In the laboratory, TmFeZn5O8 (R-3m, (1,5)-type) shows a unit cell of a = 3.315 Å, c = 56.61 Å.
In the laboratory, KFeSi3O8 (high sanidine, 298 K) shows a unit cell of a = 8.69 Å, b = 13.12 Å, c = 7.32 Å.
In the laboratory, BP shows a unit cell of a = 4.537 Å.
According to lab measurements, ZnAl2Se4 (chalcopyrite type) has a unit cell of c = 10.9 Å.